[measured] Bi: melting point = 271.2 °C
[measured] Cs2Sn3Br8 (incongruent): melting point = 272 °C
[measured] BaCaCl4 (incongruent): melting point = 623 °C
[measured] KNO2 (Cm, monoclinic): melting point = 440 °C
[measured] Ca3Al2O6 (cubic): melting point = 1535 °C
[measured] Ca3P2: melting point = 1600 °C
[measured] Al18B4O33: melting point = 1950 °C
[measured] GaSb (approximate value): melting point = 706 °C
[measured] Ba6Ti17O40: melting point = 1340 °C
[measured] Zn (hexagonal (eta), galvanized coating layer, 0.03% Fe): melting point = 419 °C
[measured] ZrW2 (Fd-3m, C15 MgCu2 type, incongruent): melting point = 2175 °C
[measured] Ne (solid, isotope 22Ne): melting point = -248.31 °C
[measured] GaS (hexagonal): melting point = 965 °C
[measured] W2Re3: melting point = 2987 °C
[measured] TlF: melting point = 326 °C
[measured] PtF6: melting point = 61.4 °C